{"formula": "BaSnO3 (ceramic, cubic, about 95% dense, 298 K)", "source": "measured", "Vickers hardness [GPa]": 5}
{"formula": "V3Ge (Pm-3n, A15)", "source": "measured", "Vickers hardness [GPa]": 9.7}
{"formula": "Y3Al5O12 (ceramic)", "source": "measured", "Vickers hardness [GPa]": 14.8}
{"formula": "HfC0.98 (Fm-3m, B1 (NaCl), prepared by arc melting, 300 K)", "source": "measured", "Vickers hardness [GPa]": 24.6}